Researchers measured CeIn3 (Pm-3m, AuCu3 type) and found that its unit cell is a = 4.68 Å.

When CuHoPbSe3 (orthorhombic) is measured, the unit cell is c = 13.42 Å.

When TiAl2 (metastable, ZrGa2 type) is measured, the unit cell is b = 3.959 Å, c = 4.032 Å.

When PrBi (Fm-3m, NaCl type, 298 K) is measured, the unit cell is a = 6.46 Å.

Researchers measured ZnO (F-43m, zinc blende) and found that its unit cell is a = 4.463 Å.

Researchers measured La0.7Ca0.3MnO3 (film, pseudocubic, out-of-plane (00l), on (100) LaAlO3, annealed in oxygen at 900 C, along c) and found that its unit cell is c = 3.834 Å.

Researchers measured Er0.9Ni4.1B (298 K) and found that its unit cell is a = 14.87 Å, c = 6.931 Å.

When Ru (P63/mmc, close-packed hexagonal, 298 K) is measured, the unit cell is a = 2.706 Å.

When TiC (Fm-3m, NaCl type) is measured, the unit cell is a = 4.332 Å.

When Ca2Mg0.2Al1.6Si1.2O7 (P-421m, powder, melilite) is measured, the unit cell is a = 7.708 Å, c = 5.058 Å.

Researchers measured MgGeF6 (R-3, LiSbF6 type) and found that its unit cell is a = 5.09 Å, c = 13.04 Å.

When CaTiSiO5 (sphene (titanite)) is measured, the unit cell is a = 6.55 Å, b = 8.7 Å, c = 7.43 Å.

Researchers measured Rb (Im-3m, bcc, 298 K) and found that its unit cell is a = 5.71 Å.

When NaTaO3 (powder, orthorhombic perovskite, Pbnm, 300 K) is measured, the unit cell is a = 5.477 Å, b = 5.521 Å, c = 7.789 Å.

When SnTaS2 (hexagonal) is measured, the unit cell is c = 17.442 Å.

Researchers measured Tl2Ba2CuO6 (Tl-2201, nominal formula, Tl:Ba:Cu = 0.577:0.67:0.33) and found that its unit cell is a = 3.869 Å, c = 23.259 Å.

When Br (iodine type) is measured, the unit cell is c = 8.74 Å.

When Li2ReO3 (R3c, powder) is measured, the unit cell is a = 4.971 Å, c = 14.788 Å.

When Mn12Si5 (body-centred tetragonal) is measured, the unit cell is a = 8.9 Å, c = 5 Å.

When Eu3(BO3)2 (R-3c, rhombohedral) is measured, the unit cell is a = 9.069 Å, c = 12.542 Å.

Researchers measured Fe17Th2 (rhombohedral) and found that its unit cell is a = 8.565 Å, c = 12.469 Å.

When Li3.45Si0.45P0.55S4 (P42/nmc, powder, Li10GeP2S12 type, 298 K) is measured, the unit cell is a = 8.671 Å, c = 12.54 Å.

Researchers measured WB (I41/amd, α-MoB type, tetragonal) and found that its unit cell is a = 3.115 Å, c = 16.92 Å.

When Bi (R-3m, α, rhombohedral, hexagonal axes) is measured, the unit cell is a = 4.55 Å, c = 11.862 Å.

When FeI2 (P-3m1, CdI2 type) is measured, the unit cell is a = 4.04 Å, c = 6.74 Å.

When Hg0.5Fe1.5SnS4 (Fd-3m, spinel) is measured, the unit cell is a = 10.56 Å.

Researchers measured YbNiGe (TiNiSi type) and found that its unit cell is a = 6.74 Å, b = 4.162 Å, c = 7.217 Å.

When TbPO4 (I41/amd, tetragonal) is measured, the unit cell is a = 6.94 Å, c = 6.068 Å.

Researchers measured C (Pm-3m, cubic, new polymorph from Popigai crater) and found that its unit cell is a = 14.697 Å.

Researchers measured K2SO4 (orthorhombic) and found that its unit cell is a = 10.028 Å, b = 7.435 Å, c = 5.743 Å.

When Se (hP3) is measured, the unit cell is a = 4.36 Å.

When Al2Ce (Fd-3m, C15 (Cu2Mg type)) is measured, the unit cell is a = 8.06 Å.